Experimental results

compound & method & formation enthalpy [kcal/mol] \\
\hline
RbCl (298 K) & experiment & -105 \\
CaSO4 (anhydrite (insoluble), 298 K) & experiment & -343 \\
Cr3Si (298 K) & experiment & -33 \\
NaH3P2O7 (298 K) & experiment & -603 \\